Values from experiment

According to lab measurements, SiC (acceptor, Al on Si site, approximate, for Al) has a defect level above the valence band of 200 meV.

In the laboratory, GaP (acceptor, for Zn) shows a defect level above the valence band of 70.1 meV.